Measured properties

When NiNH4(PO3)3 (R3, rhombohedral) is measured, the unit cell is a = 10.13 Å, c = 7.098 Å. When TiIr (tetragonally distorted CsCl type) is measured, the unit cell is a = 2.915 Å, c = 3.468 Å. Researchers measured U0.9995Ru0.0005 (polycrystal, α) and found that its unit cell is a = 2.846 Å, b = 5.86 Å, c = 4.942 Å. When Ga14Li3 (R-3m) is measured, the unit cell is a = 8.441 Å, c = 16.793 Å. Researchers measured Nb2SiTe4 (monoclinic) and found that its unit cell is a = 14.216 Å, c = 6.336 Å. Researchers measured Na3K6Ti2Si8Al2O26Cl3 (altisite) and found that its unit cell is a = 10.36 Å, b = 16.31 Å, c = 9.13 Å. Researchers measured ThC2 (α, monoclinic) and found that its unit cell is a = 6.691 Å, b = 4.223 Å, c = 6.744 Å. Researchers measured ZnS (P63mc, wurtzite) and found that its unit cell is a = 3.823 Å, c = 6.256 Å. Researchers measured Mg0.9Fe0.1SiO3 (powder, majorite garnet, nominal composition, some Fe3+, trace stishovite) and found that its unit cell is c = 11.444 Å. When ZnS (15R) is measured, the unit cell is a = 3.83 Å, c = 46.88 Å. Researchers measured HBr (Pa-3, cubic, 116 K) and found that its unit cell is a = 5.8 Å. When Ca4MgB12As2O28(H2O)18 (teruggite) is measured, the unit cell is a = 15.675 Å. Researchers measured LiMn1.5Co0.5O4 (Fd-3m, powder, spinel, nominal composition) and found that its unit cell is a = 8.138 Å. When LiH (Fm-3m, rock-salt, deuteride, 6LiD isotopic composition, 83 K) is measured, the unit cell is a = 4.05 Å. When Na5B(SO4)4 is measured, the unit cell is a = 10.73 Å, b = 13.891 Å, c = 18.197 Å. Researchers measured La2Pd2Mg (P4/mbm, Mo2FeB2 type) and found that its unit cell is a = 7.821 Å, c = 4.075 Å. When Ag2Sn(S2O7)3 (trigonal, 153 K) is measured, the unit cell is a = 16.556 Å, c = 10.262 Å. When CaSn(BO3)2 is measured, the unit cell is a = 4.86 Å, c = 15.95 Å. Researchers measured Na0.76K0.04Ba0.2Nb0.72Sb0.08Ti0.2O3 (ceramic, cubic perovskite) and found that its unit cell is a = 3.944 Å. When Mn2.4Sb2O7.1F0.1 (Fd-3m, powder, pyrochlore, approximate composition from chemical analysis) is measured, the unit cell is a = 10.141 Å. When LaFe0.5V0.5O3 (GdFeO3 type, Pbnm setting) is measured, the unit cell is a = 5.56 Å. When As2S3 (orpiment, monoclinic) is measured, the unit cell is a = 11.49 Å, b = 9.59 Å, c = 4.25 Å. When Ti0.323Co0.677 (TiCo2(h), hexagonal) is measured, the unit cell is a = 4.715 Å, c = 15.37 Å. When Na2OsF6 (powder, α, hexagonal) is measured, the unit cell is a = 9.36 Å, c = 5.11 Å.